Reported measurements

K2Ni(SO4)2(H2O)6 (at 589 nm, greatest principal value) by measurement -> refractive index 1.5051
Ba2NaNb5O15 (at 633 nm, orthorhombic tungsten bronze, least principal value, 298 K) by measurement -> refractive index 2.221